Values from experiment

Researchers measured Cu (at 10000 nm) and found that its refractive index is 10.52.

Researchers measured CdTe (at 10000 nm) and found that its refractive index is 2.65.

Researchers measured K2Mg(SO4)2(H2O)6 (at 656.3 nm, picromerite, least principal value) and found that its refractive index is 1.4585.

When Mg3(BO3)2 (at 589 nm, kotoite, single value for biaxial crystal) is measured, the refractive index is 1.653.

When ZnSO4(H2O)7 (at 589 nm, goslarite, greatest principal value) is measured, the refractive index is 1.484.

When CaSiO3 (at 589 nm, wollastonite (triclinic), least principal value) is measured, the refractive index is 1.62.

Researchers measured Al2O3 (at 79 nm) and found that its refractive index is 0.96.

When ZnS (powder, pigment, direction-averaged) is measured, the refractive index is 2.37.